According to lab measurements, Cu (for Cu) has an activation energy of diffusion of 201 kJ/mol.
In the laboratory, KAlSi3O8 (sanidine, 4He, natural mineral, sample 1, for He) shows an activation energy of diffusion of 70 kJ/mol.
In the laboratory, Al0.9884Zn0.0116 (polycrystal, for Zn, 613 to 893 K) shows an activation energy of diffusion of 119 kJ/mol.
According to lab measurements, Fe (Fm-3m, γ (fcc), for C, 1173 to 1323 K) has an activation energy of diffusion of 135 kJ/mol.
In the laboratory, Mo (for Mo, 1873 to 2473 K) shows an activation energy of diffusion of 422 kJ/mol.
In the laboratory, Sn (tetragonal, for Sn, in the basal plane, 455 to 500 K) shows an activation energy of diffusion of 108 kJ/mol.
According to lab measurements, Ag (polycrystal, for Tl, 918 to 1073 K) has an activation energy of diffusion of 159 kJ/mol.
According to lab measurements, Fe (γ, for Zn, 1289 to 1425 K) has an activation energy of diffusion of 274 kJ/mol.
In the laboratory, SiO2 (amorphous, fused silica, 18O tracer, enriched SiO2 glass couple, for O, 1173 to 1473 K) shows an activation energy of diffusion of 280 kJ/mol.
In the laboratory, Ni0.88Al0.12 (disordered Ni-rich solid solution, interdiffusion, Boltzmann-Matano, for Al) shows an activation energy of diffusion of 214 kJ/mol.
According to lab measurements, Zn (for Zn, along c) has an activation energy of diffusion of 91 kJ/mol.
In the laboratory, UO2 (for Xe, 1373 to 1823 K) shows an activation energy of diffusion of 394 kJ/mol.
In the laboratory, Ni3Sn2 (B8 type, high-temperature, intrinsic diffusivity, for Ni) shows an activation energy of diffusion of 212 kJ/mol.
According to lab measurements, Ti (Ti matrix of rapidly solidified Ti-5Sn-3Y (wt%), derived from Y5Sn3 particle coarsening via modified LSW model, for Y) has an activation energy of diffusion of 272 kJ/mol.
In the laboratory, Ge (for Ta, 900 to 1200 K) shows an activation energy of diffusion of 112 kJ/mol.
In the laboratory, Ag (lattice diffusion within grains, for Ag) shows an activation energy of diffusion of 193 kJ/mol.
In the laboratory, Fe0.8Ni0.2 (polycrystal, for Fe, 1073 to 1573 K) shows an activation energy of diffusion of 314 kJ/mol.
In the laboratory, NaCl (for Mn, 670 to 970 K) shows an activation energy of diffusion of 65 kJ/mol.
According to lab measurements, Cu0.52Zn0.48 (β, ordered, chemical interdiffusion coefficient, for Zn, 591 to 720 K) has an activation energy of diffusion of 151 kJ/mol.
According to lab measurements, UO2.1 (in vacuum, for O, 773 to 1073 K) has an activation energy of diffusion of 90 kJ/mol.
In the laboratory, RbBr (above 600 K, for Kr) shows an activation energy of diffusion of 29 kJ/mol.
In the laboratory, Sn (for Sn, along c) shows an activation energy of diffusion of 102 kJ/mol.
According to lab measurements, Fe (for H) has an activation energy of diffusion of 7.1 kJ/mol.
According to lab measurements, Ni (for W) has an activation energy of diffusion of 321 kJ/mol.
In the laboratory, Ag0.953In0.047 (for In, 773 to 1173 K) shows an activation energy of diffusion of 169 kJ/mol.
According to lab measurements, Cr0.049Ni0.951 (polycrystal, for Ni, 1223 to 1523 K) has an activation energy of diffusion of 253 kJ/mol.
In the laboratory, Al0.18Fe0.82 (polycrystal, α, paramagnetic state, for Fe, 973 to 1450 K) shows an activation energy of diffusion of 172 kJ/mol.
According to lab measurements, Mo (polycrystal, for Re, 1973 to 2373 K) has an activation energy of diffusion of 396 kJ/mol.
According to lab measurements, Co (polycrystal, ferromagnetic range, for Ni, 1045 to 1321 K) has an activation energy of diffusion of 269 kJ/mol.
In the laboratory, Ag (polycrystal, for Ag, 913 to 1073 K) shows an activation energy of diffusion of 190 kJ/mol.
According to lab measurements, TiO2 (P42/mnm, rutile, doped with 0.08 mol% Cr2O3, about 5 kPa oxygen, for O, along c) has an activation energy of diffusion of 204 kJ/mol.
According to lab measurements, Cu0.417Zn0.583 (γ brass, chemical interdiffusion, for Zn, 648 to 923 K) has an activation energy of diffusion of 98 kJ/mol.